Values from experiment

- Cu5U (cF24): unit cell (measured) a = 7.02 Å
- YNbO4 (powder, M): unit cell (measured) a = 7.619 Å, b = 10.946 Å, c = 5.297 Å